formula, source, Poisson's ratio
"U (Cmcm, orthorhombic α (A20), annealed, 298 K)", measured, 0.21
"Ag (isotropic solid, 293 K)", measured, 0.38